Experimental results

formula	melting point (experimental) [°C]
UClBr3	502
SiO2 (α-cristobalite (high-temperature form))	1723
Sn2P2S6	775
CuO (monoclinic)	1200
Na2CO3(H2O)10 (incongruent)	34
SnBi2Te4 (trigonal, incongruent)	596
Cr2O3 (eskolaite)	2330
ZnS	1850
Si(SiCl3)4	345
FeAl2O4	1800
KBH4	585
Dy2O3	2400
K2CO3	897
OsO4 (white)	41.8
Li2SO4 (α)	870
Ca3P2	1320